Laboratory data

## Ni
Experimental results
shear modulus: 77.8 GPa

## SiO2 (α-cristobalite, Voigt-Reuss-Hill average, 298 K)
Experimental results
shear modulus: 39.1 GPa

## Nb (polycrystal, compact niobium, 1670 K)
Experimental results
shear modulus: 38.2 GPa

## Cd (288 K)
Experimental results
shear modulus: 23.1 GPa

## BeO (P63mc, bromellite, isotropic average)
Experimental results
shear modulus: 162 GPa

## Mg2SiO4 (β-spinel)
Experimental results
shear modulus: 114 GPa

## TiB2
Experimental results
shear modulus: 227 GPa

## SrTiO3 (perovskite)
Experimental results
shear modulus: 117 GPa

## Al (face-centered cubic)
Experimental results
shear modulus: 26.6 GPa

## Al (averaged experimental value referred to 0 K, 0 K)
Experimental results
shear modulus: 30.5 GPa

## AgCl0.566Br0.434 (Fm-3m, rock salt, Hill average of single-crystal constants, 298 K)
Experimental results
shear modulus: 8.26 GPa

## KCl (isotropic average from single-crystal constants, 650 K)
Experimental results
shear modulus: 7.57 GPa

## Pb
Experimental results
shear modulus: 5 GPa

## Tb (α, 298 K)
Experimental results
shear modulus: 22.1 GPa

## CoCrNi (polycrystal)
Experimental results
shear modulus: 87 GPa

## Be (polycrystal, 298 K)
Experimental results
shear modulus: 151 GPa

## Ag (polycrystal, annealed, commercial purity)
Experimental results
shear modulus: 30 GPa

## MgAl2O4 (Fd-3m, spinel)
Experimental results
shear modulus: 109 GPa

## MgO
Experimental results
shear modulus: 125 GPa

## Cu
Experimental results
shear modulus: 45.8 GPa

## MgAl2O4 (isotropic average from single-crystal moduli, 300 K)
Experimental results
shear modulus: 108.2 GPa

## Zn (along 41.8 deg from c)
Experimental results
shear modulus: 27.262 GPa

## Ni (99.7% purity, 473 K)
Experimental results
shear modulus: 74.53 GPa

## Au (polycrystal, worked, 291 K)
Experimental results
shear modulus: 27.7 GPa

## Tb (300 K)
Experimental results
shear modulus: 22.1 GPa

## Pd (polycrystal, 298 K)
Experimental results
shear modulus: 48 GPa

## KF (Fm-3m, rock salt, Hill average of single-crystal constants, 300 K)
Experimental results
shear modulus: 16.41 GPa

## Ag (polycrystal, fcc, 298 K)
Experimental results
shear modulus: 27.1 GPa

## RbBr (Hill average of single-crystal elastic constants, 298 K)
Experimental results
shear modulus: 6.5 GPa

## Li
Experimental results
shear modulus: 4.22 GPa

## B4C (ceramic, 298 K)
Experimental results
shear modulus: 197.3 GPa

## Ni
Experimental results
shear modulus: 73 GPa